Laboratory data

compound, source, melting point [°C]
Pb3Bi4Te9 (incongruent), experimental, 578
"SiO2 (α-quartz (high-temperature form), metastable melting of superheated crystal)", experimental, 1600
Ba, experimental, 729
K2Cr2O7, experimental, 400
"La3Ga5.5Ta0.5O14 (langasite structure, disordered, approximate)", experimental, 1450
ZrCl4, experimental, 435.5
BaS3 (incongruent (peritectic)), experimental, 554
Y2O3, experimental, 2415